Measured properties

[experimental] Bi0.5Sb1.5Te3 (film, p-type thin film): thermal conductivity = 1.05 W/(m K)
[experimental] Ge (Fd-3m, diamond, 300 K): thermal conductivity = 60.2 W/(m K)
[experimental] MgO (Fm-3m, periclase, 310.9 K): thermal conductivity = 46.2 W/(m K)
[experimental] Sb2Te3 (p-type, 300 K): thermal conductivity = 1.63 W/(m K)